[experimental] MnTe0.6Se0.4 (P63/mmc, polycrystal, NiAs type): microindentation hardness = 208 kgf/mm²
[experimental] ThC (50-100 g load): microindentation hardness = 850 kgf/mm²
[experimental] YSi (load 40-50 g): microindentation hardness = 1110 kgf/mm²
[experimental] Ta5Si3 (P63/mcm, hexagonal, stabilized by carbon, nitrogen and boron): microindentation hardness = 1350 kgf/mm²
[experimental] Mo2B5 (hexagonal, 50 g load): microindentation hardness = 3220 kgf/mm²
[experimental] CrB: microindentation hardness = 1450 kgf/mm²
[experimental] TiC (873 K): microindentation hardness = 900 kgf/mm²
[experimental] V3Ge: microindentation hardness = 1540 kgf/mm²
[experimental] TiB2 (hexagonal): microindentation hardness = 3500 kgf/mm²
[experimental] Pd0.454Co0.546 (film, electrodeposited from pyrophosphate bath): microindentation hardness = 430 kgf/mm²
[experimental] FeSi2.33 (α-lebauite, load 70 g): microindentation hardness = 870 kgf/mm²
[experimental] MgZn (25 g load, platelets in rapidly solidified alloy): microindentation hardness = 290 kgf/mm²
[experimental] CrB2 (hexagonal): microindentation hardness = 1700 kgf/mm²
[experimental] ThSi2 (I41/amd, α, ThSi2 type, 50 g load): microindentation hardness = 1120 kgf/mm²
[experimental] Nb0.1V0.9 (arc-melted, annealed): microindentation hardness = 300 kgf/mm²
[experimental] TiC (cubic): microindentation hardness = 2620 kgf/mm²
[experimental] CuI: microindentation hardness = 19 kgf/mm²
[experimental] TaC0.75 (γ): microindentation hardness = 1360 kgf/mm²
[experimental] CrSi2 (120 g load): microindentation hardness = 800 kgf/mm²
[experimental] NbC (50-100 g load): microindentation hardness = 2400 kgf/mm²
[experimental] HfSi2: microindentation hardness = 865 kgf/mm²
[experimental] CrSi2 (100 g load): microindentation hardness = 1130 kgf/mm²
[experimental] MoB (β, rhombic): microindentation hardness = 2500 kgf/mm²
[experimental] CuGaTe2 (I-42d, chalcopyrite): microindentation hardness = 347 kgf/mm²
[experimental] ZnO (average over anisotropy, 300 K): microindentation hardness = 490 kgf/mm²
[experimental] FeAl: microindentation hardness = 640 kgf/mm²
[experimental] VC (cubic): microindentation hardness = 2800 kgf/mm²
[experimental] Si3N4 (mixture of α and β, 50 gf load): microindentation hardness = 3340 kgf/mm²
[experimental] WC (hexagonal): microindentation hardness = 1780 kgf/mm²
[experimental] W5Si3 (50 g load): microindentation hardness = 770 kgf/mm²
[experimental] Cu3Au (ordered, 20 g load, 30 s dwell, 293 K): microindentation hardness = 108 kgf/mm²
[experimental] Ni (projected-area hardness from both Knoop diagonals, 0.98 N load, high-purity metal): microindentation hardness = 98 kgf/mm²